Reported measurements

[experimental] Ho2Se3 (for Ho): effective paramagnetic moment = 11 μB
[experimental] Ho3Al2 (polycrystal, for Ho): effective paramagnetic moment = 11 μB
[experimental] ErH2 (apparent moment at ordinary temperatures, for Er): effective paramagnetic moment = 9.8 μB
[experimental] NaFeF3 (for Fe): effective paramagnetic moment = 4.5 μB
[experimental] Bi1.60Mn1.2Nb1.2O7 (Fd-3m, pyrochlore, for Mn): effective paramagnetic moment = 5 μB
[experimental] Mn0.088Cu0.912 (spin-glass alloy, clusters may enhance moment, for Mn): effective paramagnetic moment = 10 μB
[experimental] USn3 (for U, 50 to 280 K): effective paramagnetic moment = 2.6 μB
[experimental] CoS2 (Pa-3, pyrite, Curie-Weiss fit above 400 K, for Co): effective paramagnetic moment = 1.8 μB
[experimental] UPt3 (high-temperature Curie-Weiss fit, for U, in the basal plane): effective paramagnetic moment = 2.5 μB
[experimental] Er (apparent moment at ordinary temperatures, for Er): effective paramagnetic moment = 9.8 μB
[experimental] EuCu2Ge2 (for Eu): effective paramagnetic moment = 8 μB
[experimental] FeSi0.5Ge0.5 (P213, polycrystal, cubic FeSi type, fit above 250 K, for Fe): effective paramagnetic moment = 3.9 μB